Experimental results

| formula | defect level below the conduction band [eV], lab-measured |
|---|---|
| CsF (thermal ionization energy of F' centre, from thermal lifetime, for F' centre (anion vacancy with two electrons)) | 0.31 |
| Si (substitutional double donor, first ionization (0/+), for Te) | 0.2 |
| Si (donor, shallower level, annealed around 450 C, for oxygen-related thermal donor) | 0.07 |
| Ge (donor, ground state, for Bi) | 0.0125 |
| Si (approximate, 0/+ transition, for vacancy-interstitial boron pair) | 0.4 |
| GaAs (donor, low doping, for Si) | 0.006 |
| SiC (P63mc, 4H, acceptor, substitutional isolated vanadium, for V) | 0.97 |
| SiC (6H, donor, for N) | 0.138 |
| GaP (electron trap, thermal activation energy, thought same level as 0.85 eV, for Cr) | 1 |
| ZnO (acceptor, Zn site, for Ag) | 0.23 |
| Si (for Zr) | 0.5 |
| C (Fd-3m, diamond, donor, for P) | 0.62 |
| Si (for Ni) | 0.38 |
| Si (donor, pair axis <111>, for Mn-B pair) | 0.53 |
| Ge (acceptor, -/2-, substitutional, ionization enthalpy corrected for capture activation, for Ag) | 0.261 |
| Si (ascribed to negatively charged vacancy-interstitial oxygen centre, laser annealed, for vacancy-oxygen complex) | 0.18 |
| Si (acceptor, for boron interstitial-oxygen interstitial complex (BiOi)) | 0.26 |
| C (diamond, donor, off-center substitutional site, for N) | 1.7 |
| SiC (R3m, 27R, donor, heavily doped, nitrogen concentration about 3e18 cm-3, for N) | 0.03 |
| GaAs (F-43m, zincblende, shallow donor, for Si) | 0.006 |
| GaP (isoelectronic electron trap, nearest-neighbour complex, for Zn-O pair) | 0.3 |
| GaAs (deep donor, activation energy of temperature-corrected electron concentration, for EL2 native defect) | 0.75 |
| InP (film, electron trap, MOCVD-grown, trap activation energy, for Fe) | 0.61 |
| CdTe (donor, extrapolated to infinite dilution, for Al) | 0.014 |